Measured properties

According to lab measurements, Er2SnSe4 (incongruent) has a melting point of 867 °C.